Cs2Sb2Sn3S10 is a semiconductor. Its band gap is 2.34 eV.

Cs2AgTlBr6 is characterized by a band gap of around 0.95 eV.